[measured] Na2HPO4 (298.15 K): standard entropy = 35.97 cal/(mol K)
[measured] ReCl3 (298 K): standard entropy = 29.6 cal/(mol K)
[measured] ZnSeO3 (298 K): standard entropy = 23.5 cal/(mol K)
[measured] TiO2 (298 K): standard entropy = 12.4 cal/(mol K)
[measured] SiO2 (quartz (low-temperature form)): standard entropy = 10.1 cal/(mol K)
[measured] Co(OH)2 (pink, precipitated, 298.15 K): standard entropy = 19 cal/(mol K)
[measured] Pd4Se (P-421c, 298.15 K): standard entropy = 47.83 cal/(mol K)
[measured] Nb2C (Co2N type, 298 K): standard entropy = 15.3 cal/(mol K)
[measured] NbC0.980 (S298 - S0, without zero-point entropy, 298 K): standard entropy = 8.29 cal/(mol K)
[measured] Ta2O5 (298 K): standard entropy = 34.2 cal/(mol K)
[measured] P4O10 (298 K): standard entropy = 54.68 cal/(mol K)
[measured] Cu2S (chalcocite, 298 K): standard entropy = 28.9 cal/(mol K)
[measured] ICl (298 K): standard entropy = 24.5 cal/(mol K)
[measured] Ca(IO3)2(H2O)6 (298 K): standard entropy = 108 cal/(mol K)
[measured] Na2Si2O5 (SOL-A, 298 K): standard entropy = 39.21 cal/(mol K)
[measured] Ti2O3 (298 K): standard entropy = 18.46 cal/(mol K)
[measured] Nd2O3 (hexagonal, 298 K): standard entropy = 36.9 cal/(mol K)
[measured] MgFe2O4 (magnesioferrite, cubic, 298 K): standard entropy = 29.6 cal/(mol K)
[measured] TiCl2 (CdI2 type, 298 K): standard entropy = 20.88 cal/(mol K)
[measured] La2O3 (measured from 16 K, estimated entropy below, 298.15 K): standard entropy = 30.58 cal/(mol K)
[measured] SiO2 (cristobalite II, 298 K): standard entropy = 10.19 cal/(mol K)
[measured] Al2O3 (corundum (α), 298 K): standard entropy = 12.186 cal/(mol K)
[measured] Ca (solid I, 298 K): standard entropy = 9.95 cal/(mol K)
[measured] FeS2 (298 K): standard entropy = 12.7 cal/(mol K)